Experimental results

Measurements on Se (at 300 MHz, 298 K) yield a static permittivity of 11.

Measurements on Ba0.54Sr0.46Nb2O6 (along c, 298 K) yield a static permittivity of 500.

By experiment, one obtains for PbMg0.2333Nb0.4667Ti0.3O3 (<001> oriented, poled commercial crystal, along [001]) a static permittivity of 5000.

By experiment, one obtains for Li2Ti0.76Mg0.08Nb0.16O3 (ceramic, rock salt superstructure, at microwave frequency) a static permittivity of 21.

Measurements on Ca0.71Nd0.29Ti0.71Al0.29O3 (ceramic, at microwave frequency) yield a static permittivity of 45.

By experiment, one obtains for LiNbO3 (trigonal, in the basal plane, 298 K) a static permittivity of 85.

By experiment, one obtains for ZnSe (polycrystal, CVD, microwave) a static permittivity of 9.

By experiment, one obtains for SiO2 (typical value) a static permittivity of 4.

Measurements on Y3Al5O12 (YAG) yield a static permittivity of 11.

Measurements on KCl (sylvite) yield a static permittivity of 4.7.

Measurements on SiO2 (amorphous, film, wet thermal oxide, 150 nm thick) yield a static permittivity of 3.9.

By experiment, one obtains for Pb0.35Ca0.15La0.5Mg0.5Nb0.5O3 (ceramic, perovskite, microwave frequency, sintered at 1350 C) a static permittivity of 50.

By experiment, one obtains for BeO (ceramic, at 1 MHz, 773 K) a static permittivity of 6.9.

By experiment, one obtains for NH4H2PO4 (at 1 MHz, along a, 298 K) a static permittivity of 56.

By experiment, one obtains for ZnO (hexagonal, constant strain (clamped), in the basal plane) a static permittivity of 8.6.

By experiment, one obtains for BaNd0.8Sm1.2Ti5O14 (ceramic, microwave frequency) a static permittivity of 72.

Measurements on BeO (microwave substrate) yield a static permittivity of 6.

Measurements on Al2O3 (sapphire, microwave substrate, anisotropic) yield a static permittivity of 12.

Measurements on SiO2 (quartz, AT-cut, along AT-cut plate normal) yield a static permittivity of 4.5.

By experiment, one obtains for BaTi2O5 (ceramic, at 1 MHz, 358 K) a static permittivity of 221.

By experiment, one obtains for Cr2O3 (at 1.75-2 MHz) a static permittivity of 12.

Measurements on K0.5Na0.5NbO3 (ceramic) yield a static permittivity of 470.

Measurements on BaSO4 (barytes, along b) yield a static permittivity of 13.

By experiment, one obtains for Si3N4 (amorphous, film) a static permittivity of 6.3.

By experiment, one obtains for BeO (ceramic, at 10 GHz, 99.5% BeO, density 2.87 g/cm3) a static permittivity of 6.6.

By experiment, one obtains for LaAlO3 (microwave frequencies) a static permittivity of 23.

Measurements on Ba4(Sm0.2Nd0.8)9.33(Ti0.95Sn0.05)18O54 (ceramic, at 4.1 GHz) yield a static permittivity of 82.

By experiment, one obtains for Cu2O (Pn-3m, cuprite, at 0.1 MHz, 298 K) a static permittivity of 7.6.

Measurements on KNbO3 (orthorhombic, unclamped, along c, 298 K) yield a static permittivity of 55.

Measurements on Ba(La0.89Al0.11)4Ti4O15 (at microwave frequency) yield a static permittivity of 44.

Measurements on SrZrO3 (ceramic, at 9 GHz, wet-process (coprecipitated) powder) yield a static permittivity of 31.

Measurements on Lu2O3 (film, reactively sputtered) yield a static permittivity of 13.